Laboratory data

When Si3N4 (crucible material) is measured, the linear thermal expansion coefficient is 3.2 10⁻⁶/K.
When Ni (fcc, 293 to 773 K) is measured, the linear thermal expansion coefficient is 15.2 10⁻⁶/K.
Researchers measured Ca0.98Mn0.87Mg0.10Zn0.05SiO4 (olivine, mean over high-temperature range, along c) and found that its linear thermal expansion coefficient is 14.5 10⁻⁶/K.
When Dy (P63/mmc, α hcp, along a, 297 K) is measured, the linear thermal expansion coefficient is 7.1 10⁻⁶/K.
When Be (polycrystal, 150 K) is measured, the linear thermal expansion coefficient is 4 10⁻⁶/K.
When C (P63/mmc, graphite, along c, 293 K) is measured, the linear thermal expansion coefficient is 27 10⁻⁶/K.
Researchers measured Yb0.2Cr1.8(MoO4)3 (orthorhombic Sc2(WO4)3 type, along a, 523 to 1073 K) and found that its linear thermal expansion coefficient is -1.112 10⁻⁶/K.
When SrMo0.5V0.5O3 (perovskite, oxygen-deficient, in air, 773 to 1173 K) is measured, the linear thermal expansion coefficient is 15.4 10⁻⁶/K.
When C (Fd-3m, diamond, average value) is measured, the linear thermal expansion coefficient is 1.18 10⁻⁶/K.
When MgO (293 to 1600 K) is measured, the linear thermal expansion coefficient is 14.4 10⁻⁶/K.
When Al2O3 (R-3c, corundum, in the basal plane) is measured, the linear thermal expansion coefficient is 8.3 10⁻⁶/K.
Researchers measured MgAg (500 K) and found that its linear thermal expansion coefficient is 23.3 10⁻⁶/K.